- CaF2 (Fm-3m, fluorite, 300 K): thermal conductivity (experimental) 9.7 W/(m K)
- LiNbO3 (may be up to 25% too high, 300 K): thermal conductivity (experimental) 4.2 W/(m K)
- SiC (pure, 100 K): thermal conductivity (experimental) 2800 W/(m K)
- CaCl2(H2O)6 (solid state): thermal conductivity (experimental) 1.1 W/(m K)
- Se (in the basal plane, 273.2 K): thermal conductivity (experimental) 1.4 W/(m K)
- LiF (Fm-3m, rocksalt, 500 K): thermal conductivity (experimental) 7.1 W/(m K)
- U0.10Th0.90O2 (300 K): thermal conductivity (experimental) 8 W/(m K)
- Cu (oxygen-free, hardened): thermal conductivity (experimental) 391 W/(m K)